composition & method & unit cell \\
\hline
Cu2S (chalcocite, hexagonal (high form), disordered high-temperature form, stable above 103 C) & experiment & c = 6.68 Å \\
Eu3S4 (I-43d, Th3P4 type) & experiment & a = 8.53 Å \\
CuLi2Fe(CN)6 (J2_1 or related) & experiment & a = 9.98 Å \\
Rb2CdSi4S10 (orthorhombic) & experiment & a = 18.64 Å, b = 9.13 Å, c = 10.61 Å \\